| composition | Young's modulus [GPa], measured |
|---|---|
| GaN (298 K) | 323 |
| C (Fd-3m, diamond) | 1170 |
| TiB2 (ceramic, 3.5 um grains, density 4.37 g/cm3, 0.8 wt% Ni) | 517 |
| W (25 um fibre) | 407 |